Reported measurements

- CaF2 (fluorite): zone-centre TO phonon (experimental) 257 cm⁻¹
- ZnTe (300 K): zone-centre TO phonon (experimental) 182.5 cm⁻¹
- InAs: zone-centre TO phonon (experimental) 218.1 cm⁻¹
- GaN (P63mc, wurtzite, E1): zone-centre TO phonon (experimental) 555 cm⁻¹